Experimental results

V(Cr(CN)6) (amorphous) | experimental | magnetic order ferrimagnetic